Reported measurements

Pb | measured | vacancy formation energy 11 kcal/mol
Sn | measured | vacancy formation energy 11.8 kcal/mol